Values from experiment

As measured, Ti (at 580 nm) is found to have a refractive index of 2.65. Al2SiO5 (at 589 nm, kyanite, least principal value) was studied experimentally, and its refractive index equals 1.72. Mg3Si2O5(OH)4 (at 589 nm, antigorite, least principal value) was studied experimentally, and its refractive index equals 1.546. As measured, SiO2 (amorphous, film, at 550 nm) is found to have a refractive index of 1.45. CuCl (F-43m, film, at 589.3 nm, zincblende, transparent polycrystalline cubic film, 300 K) was studied experimentally, and its refractive index equals 1.973. NaB5O8(H2O)5 (at 589 nm, sborgite, least principal value) was studied experimentally, and its refractive index equals 1.431. As measured, HgO (at 589 nm, montroydite, least principal value) is found to have a refractive index of 2.37. As measured, Li2CaAl4(PO4)4(OH)4 (at 589 nm, bertossaite, least principal value) is found to have a refractive index of 1.624.